As measured, Ce (δ, bcc) is found to have a unit cell of a = 4.11 Å.
CoO (P63mc, wurtzite) was studied experimentally, and its unit cell equals a = 3.25 Å, c = 5.2 Å.
As measured, RbMgF3 (monoclinic perovskite) is found to have a unit cell of a = 8.19 Å.
K3Bi (Fm-3m, BiF3 type, high-temperature phase, above 673 K) was studied experimentally, and its unit cell equals a = 8.8 Å.
As measured, RuB2 (oP6) is found to have a unit cell of a = 4.64 Å, b = 2.87 Å, c = 4.04 Å.
Mg3(SO4)B2O4(OH)2(H2O)4 (sulfoborite) was studied experimentally, and its unit cell equals a = 7.79 Å, b = 12.54 Å, c = 10.14 Å.
As measured, Nb2C (hcp) is found to have a unit cell of a = 3.13 Å, c = 4.97 Å.
As measured, ZnO (P63mc, film, wurtzite, ALD film on GaN annealed at 950 C) is found to have a unit cell of c = 5.18 Å.
GeO2 (P42/mnm, tetragonal) was studied experimentally, and its unit cell equals a = 4.4 Å, c = 2.86 Å.
Ag3Pb2Sb3S8 (diaphorite, orthorhombic) was studied experimentally, and its unit cell equals a = 15.86 Å.
As measured, LaBa2Cu2O5.62 (powder, Sr3Ti2O7-derived, orthorhombic) is found to have a unit cell of a = 3.89 Å, b = 3.94 Å, c = 20.9 Å.
Na2Sr2Al2(PO4)F9 (bøggildite, monoclinic) was studied experimentally, and its unit cell equals b = 10.48 Å.
As measured, Ir2MnAl (Fm-3m, L21, 298 K) is found to have a unit cell of a = 6.03 Å.
As measured, NaSi7O13(OH)3(H2O)3 (magadiite, natural, air dried, monoclinic indexing) is found to have a unit cell of a = 7.25 Å, b = 7.25 Å, c = 15.69 Å.
As measured, Th (Im-3m, β, bcc, high-temperature phase, stable above 1380 C) is found to have a unit cell of a = 4.12 Å.
As measured, SmS (Fm-3m, NaCl type, semiconducting Sm2+ phase) is found to have a unit cell of a = 5.97 Å.
PrZn (Pm-3m, B2) was studied experimentally, and its unit cell equals a = 3.69 Å.
CsTaN2 (Fd-3m) was studied experimentally, and its unit cell equals a = 8.74 Å.
As measured, SiC (hexagonal) is found to have a unit cell of a = 3.08 Å, c = 15.12 Å.
NiSb2 (C18) was studied experimentally, and its unit cell equals a = 5.21 Å, b = 6.36 Å, c = 3.85 Å.
Ag2HgSnS4 (orthorhombic) was studied experimentally, and its unit cell equals b = 7.01 Å.
As measured, Na2SO3 (hexagonal) is found to have a unit cell of a = 5.45 Å, c = 6.15 Å.
Sr1.76La0.16Ba0.08FeMoO6 (I4/m, polycrystal, tetragonal double perovskite) was studied experimentally, and its unit cell equals a = 5.58 Å, c = 7.91 Å.
MgO (powder, coarse-grained sample, 298 K) was studied experimentally, and its unit cell equals a = 4.21 Å.